formula	superconducting temperature (experimental) [K]
Tl0.5Pb0.5Sr2Ca2Cu3O9 (tetragonal, approximate value)	120